Measured properties

composition, source, Debye temperature [K]
"Sr (chosen to fit specific heat at 100-300 K, calorimetric, 100 to 300 K)", experimental, 170
"NaCl (Fm-3m, rock salt, common temperature factor assumed for both ions, diffraction)", experimental, 320
"Ce (from heat capacity at T near half the Debye temperature, calorimetric)", experimental, 110
"Bi (Debye fit near T = 0.3 theta, calorimetric)", experimental, 120
"CaF2 (Fm-3m, fluorite, calorimetric, 17 to 328 K)", experimental, 474
C36Rb (calorimetric), experimental, 353.5
"Al (from elastic constants at 0 K, elastic)", experimental, 430
"AgBr (for T near half the Debye temperature, calorimetric)", experimental, 140
"Hf (P63/mmc, hcp, calorimetric)", experimental, 210
"P (white, 0 K)", experimental, 193
"Sm0.91Y0.09S (black phase, calculated from measured sound velocities, elastic)", experimental, 282
"LaNi2Cu3 (polycrystal, calorimetric)", experimental, 322.9
MgO (periclase), experimental, 942
"RbBr (chosen to fit specific heat at 100-300 K, calorimetric, 100 to 300 K)", experimental, 130
"Pb (mostly from very low temperature heat capacity, calorimetric)", experimental, 105
"Mo (isotope 92Mo, reprocessed to remove carbon, calorimetric)", experimental, 458
"Ti (effective value at T near half the Debye temperature, calorimetric)", experimental, 355
"KCl (from low-temperature T^3 heat capacity, calorimetric)", experimental, 231
"FeS2 (from heat capacity at T near half theta, calorimetric)", experimental, 630
"Mo (from specific heat at very low temperatures, calorimetric)", experimental, 470
KCl (measured at about half the Debye temperature), experimental, 235
Ti (hcp), experimental, 427
"Cu (Debye curve fitted where Cm = half of 3R, calorimetric)", experimental, 315
PbS, experimental, 228
Pb (calorimetric), experimental, 110
"Tl (calorimetric, 18.36 K)", experimental, 94
"Cl (solid, at T about half the Debye temperature, calorimetric)", experimental, 115
"Li (calorimetric, 298 K)", experimental, 448
"LiCl (Fm-3m, NaCl structure, from elastic constants, elastic)", experimental, 390.5
"KI (chosen to fit specific heat at 100-300 K, calorimetric, 100 to 300 K)", experimental, 175
CeNi5 (calorimetric), experimental, 347
"Ga (orthorhombic, from low-temperature heat capacity, calorimetric)", experimental, 317